Measured properties

formula	bond length (experimental) [Å]
Zr (Im-3m, bcc, for Zr-Zr)	3.1
FeS2 (Pnn2, marcasite, for S-S)	2.2